According to lab measurements, Gd (polycrystal, 100 K) has a density of 7960 kg/m³.
According to lab measurements, Ca11Si4O18F2 (triclinic) has a density of 2940 kg/m³.
In the laboratory, Pt0.678Rh0.322 (annealed, composition converted from wt%, 273.15 K) shows a density of 18700 kg/m³.
In the laboratory, Bi2Fe4O9 (Pbam) shows a density of 6530 kg/m³.
In the laboratory, Al (approximate, building-grade material) shows a density of 2700 kg/m³.
In the laboratory, Si3N4 (fiber or whisker reinforcement) shows a density of 3100 kg/m³.
According to lab measurements, Cu (at STP) has a density of 8960 kg/m³.
According to lab measurements, NaI (Tl-activated scintillator) has a density of 3670 kg/m³.
According to lab measurements, FeS2 has a density of 5020 kg/m³.
In the laboratory, SnI4 (273 K) shows a density of 4470 kg/m³.
In the laboratory, Si3N4 (298 K) shows a density of 3190 kg/m³.
According to lab measurements, N2 (solid, 30 K) has a density of 1020 kg/m³.
According to lab measurements, MnO2 (298 K) has a density of 5030 kg/m³.
According to lab measurements, C (amorphous, film, a-C, diamond-like, rf bias sputtering with butane plasma, under 1 at% H) has a density of 2800 kg/m³.
In the laboratory, ThO2 (fcc, theoretical density, 298 K) shows a density of 10000 kg/m³.
According to lab measurements, MgO has a density of 3600 kg/m³.
According to lab measurements, C (Fd-3m, diamond, pure mineral) has a density of 3520 kg/m³.
According to lab measurements, NiTi has a density of 6450 kg/m³.
In the laboratory, Sn (293 K) shows a density of 7210 kg/m³.
In the laboratory, Al68.7Pd21.7Mn9.6 (icosahedral quasicrystal) shows a density of 5090 kg/m³.
In the laboratory, Mo (Im-3m, bcc) shows a density of 10300 kg/m³.
According to lab measurements, C (amorphous, 300 K) has a density of 1950 kg/m³.
In the laboratory, TiAl (alloy with 0.5% Cr) shows a density of 3830 kg/m³.
According to lab measurements, Os (at STP) has a density of 22600 kg/m³.